formula, source, defect level above the valence band [meV]
"GaAs (double acceptor, neutral state (0/-), As site, tentative attribution, for Ga antisite)", experimental, 78
"In0.07Ga0.93N (film, acceptor, thermal activation energy, for Mg)", experimental, 122
"GaN (acceptor on N site, low concentration, for Si)", experimental, 224
"FeSi2 (Cmce, β, acceptor, Si site, approximate, for Al)", experimental, 100
"CuGaSe2 (acceptor, annealed under Se, for Cu vacancy)", experimental, 60
"GaN (acceptor, net acceptor density 3E18 cm-3 at 10 kHz, for Mg)", experimental, 136
"Ge (double acceptor, P or As doped, 1 MeV irradiation, for divacancy-donor complex)", experimental, 100
"CuInSe2 (shallow acceptor, for Cu vacancy)", experimental, 45
"GaAs (acceptor, As site; may be Sn associated with an intrinsic defect, for Sn)", experimental, 171
"Ge (acceptor, -/-- transition, for Cu)", experimental, 330
"GaSb (acceptor, Sb site, for Ge)", experimental, 9.5
"GaAs (double acceptor, negative charge state (-/2-), attributed to Ga on As site, for Ga antisite)", experimental, 203
"GaAs (shallow acceptor, for Ge, 5 K)", experimental, 40.4
"GaAs (acceptor, As site, for Si)", experimental, 34.8
"GaAs (acceptor on Ga site, for Cd)", experimental, 34.7